formula, source, band gap [eV]
Ag2BaGeS4 (tetragonal), experimental, 2.02